- Si2Br6: melting point (lab-measured) 95 °C